Laboratory data

Measurements on Na2UO4 (298 K) yield a formation enthalpy of -1862 kJ/mol.
By experiment, one obtains for Ba3(PO4)2 (trigonal) a formation enthalpy of -3960 kJ/mol.